Experimental results

composition, source, static permittivity
"NaClO3 (at 1 kHz, constant stress, 301 K)", measured, 5.76
"La4SmCrTi3O15 (ceramic, microwave frequency)", measured, 34.5
"Cr2O3 (at 1 kHz, along a, 298.65 K)", measured, 13.3
"SiO2 (amorphous, at 1 MHz, 298 K)", measured, 3.9
"SiO2 (amorphous, vitreous silica, 293 K)", measured, 3.8
"BaTiO3 (ceramic, from oxalate co-precipitation route, 298 K)", measured, 2000
"Nd0.3Dy0.7TiNbO6 (ceramic, at microwave frequency)", measured, 24
"InAs (F-43m, zincblende, 300 K)", measured, 14.5
NaNO2 (along b), measured, 4.18
"K2CO3(H2O) (powder, at 63 MHz, powder value converted to compact solid, 291 K)", measured, 6.61
SrCl2(H2O)6 (298 K), measured, 8.52
"ZrSiO4 (zircon, in the basal plane)", measured, 11.25
"KCl (Fm-3m, NaCl structure, 200 K)", measured, 4.72
"LiTaO3 (ferroelectric, 3m, clamped (constant strain), along c)", measured, 43
"Al2O3 (at 1 GHz, typical average value, 298 K)", measured, 9
CaSO4 (anhydrite), measured, 6.5
"La3Ga5SiO14 (at 6.9 GHz, along c, 300 K)", measured, 50
"Ba3Nd2Ti2Nb2O15 (ceramic, microwave frequency)", measured, 46.8
"SiO2 (quartz, mechanically clamped (constant strain), along a)", measured, 4.46
"LiCl (Fm-3m, rock salt)", measured, 11.86
"Ca2P2O7 (ceramic, α, microwave frequency)", measured, 7.8
"LiTaO3 (constant stress, in the basal plane)", measured, 52
"BeO (approximate, microwave substrate)", measured, 6.7
"SiO2 (amorphous, fused silica, at 1 MHz, fused silica 915c, 298 K)", measured, 3.78
"Al2O3 (at 100 MHz, 773 K)", measured, 9.88
"SiO2 (film, MFI zeolite (pure-silica), calcined, seeded-growth c-oriented microporous film, along c)", measured, 3.1
"Mg0.06Hf0.06Al0.88N (film, at 10 kHz, through film thickness, 298 K)", measured, 11.6
"Ta2O5 (film, anodised film)", measured, 28
"Al2O3 (R-3c, ruby, ruby (Cr-doped), at 10 kHz, along c, 293 K)", measured, 11.28
Bi12GeO20 (for longitudinal-wave transducer element), measured, 38.6
"K0.5Na0.5NbO3 (ceramic, at 1 kHz, spark plasma sintered)", measured, 606
(Pb0.994La0.004)(Zr0.95Ti0.05)0.98Nb0.02O3 (ceramic), measured, 310